Values from experiment

Ni3Mn (long-range ordered, long-range ordered state, approximate) by measurement -> Curie temperature 480 °C
MgFe2O4 (magnesioferrite) by measurement -> Curie temperature 310 °C